Measured properties

| compound | magnetic order, experimental |
|---|---|
| NaFeGe2O6 (C2/c, powder, pyroxene, incommensurate, helical modulation in a-c plane) | antiferromagnetic |
| Cr (bulk ground state) | antiferromagnetic |